{"formula": "Ta2Re3 (σ, incongruent)", "source": "lab-measured", "melting point [°C]": 2680}
{"formula": "P (white, cubic)", "source": "lab-measured", "melting point [°C]": 44.2}
{"formula": "Zn(NO3)2(H2O)", "source": "lab-measured", "melting point [°C]": 73.9}
{"formula": "Pt0.798Ir0.202 (composition converted from wt%)", "source": "lab-measured", "melting point [°C]": 1825}
{"formula": "ErI3 (hexagonal)", "source": "lab-measured", "melting point [°C]": 1014}
{"formula": "ZrS2 (hexagonal)", "source": "lab-measured", "melting point [°C]": 1480}
{"formula": "Pt0.756Pd0.244 (liquidus, 15 wt% Pd)", "source": "lab-measured", "melting point [°C]": 1750}
{"formula": "K5B8O14F (incongruent)", "source": "lab-measured", "melting point [°C]": 754}
{"formula": "CO (solid)", "source": "lab-measured", "melting point [°C]": -206}
{"formula": "NaFeCl4", "source": "lab-measured", "melting point [°C]": 163}
{"formula": "CaTiO3 (approximate)", "source": "lab-measured", "melting point [°C]": 1975}
{"formula": "In3Sb2Se3Te3 (incongruent)", "source": "lab-measured", "melting point [°C]": 550}
{"formula": "KCdCl3 (Pnma, E24)", "source": "lab-measured", "melting point [°C]": 431}
{"formula": "Sr5OCl8", "source": "lab-measured", "melting point [°C]": 1000}
{"formula": "KI", "source": "lab-measured", "melting point [°C]": 682}
{"formula": "Rh (Fm-3m, fcc)", "source": "lab-measured", "melting point [°C]": 1985}
{"formula": "Cu3As (domeykite)", "source": "lab-measured", "melting point [°C]": 825}
{"formula": "Na2Ca3Si6O16 (devitrite, incongruent, to wollastonite plus melt)", "source": "lab-measured", "melting point [°C]": 1047}
{"formula": "H2SO4(H2O)4 (congruent)", "source": "lab-measured", "melting point [°C]": -24.5}
{"formula": "TiCl4", "source": "lab-measured", "melting point [°C]": -22.5}
{"formula": "K3ThCl7", "source": "lab-measured", "melting point [°C]": 705}
{"formula": "CoAs3 (Im-3, skutterudite)", "source": "lab-measured", "melting point [°C]": 960}
{"formula": "VO (f.c.c.)", "source": "lab-measured", "melting point [°C]": 1790}
{"formula": "GdI3", "source": "lab-measured", "melting point [°C]": 931}
{"formula": "Rb3(AlSe2)3(GeSe2)7 (monoclinic, congruent)", "source": "lab-measured", "melting point [°C]": 730}
{"formula": "KCaCl3", "source": "lab-measured", "melting point [°C]": 740}
{"formula": "Mg2Si (congruent)", "source": "lab-measured", "melting point [°C]": 1085}
{"formula": "SF6 (triple point, vapour pressure above 1 atm)", "source": "lab-measured", "melting point [°C]": -50.7}
{"formula": "NiBr2 (CdI2 type)", "source": "lab-measured", "melting point [°C]": 963}
{"formula": "Na4MnCl6 (incongruent)", "source": "lab-measured", "melting point [°C]": 458}
{"formula": "Tb (β)", "source": "lab-measured", "melting point [°C]": 1359}
{"formula": "V2O3", "source": "lab-measured", "melting point [°C]": 1940}